Experimental results

Task: give the experimental result for CdS (P63mc, wurtzite).
Answer: electronic permittivity 5.8

Task: give the experimental result for GaP (zincblende).
Answer: electronic permittivity 9.1

Q: What electronic permittivity has been measured for CdS (wurtzite, in the basal plane)?
A: 5.32.

Q: What electronic permittivity has been measured for GaSe (optical dielectric constant)?
A: 7.

Task: give the experimental result for LiF (4 K).
Answer: electronic permittivity 1.96

Q: What electronic permittivity has been measured for PbTe (300 K)?
A: 33.

Q: What electronic permittivity has been measured for HgS (synthetic crystal, along c, 80 K)?
A: 7.4.

Task: give the experimental result for ZnO (P63mc, wurtzite, along c, 300 K).
Answer: electronic permittivity 4.05